Experimental results

formula & method & cohesive energy [kcal/mol] \\
\hline
Ca (enthalpy of atomization at 300 K, 300 K) & experiment & 42 \\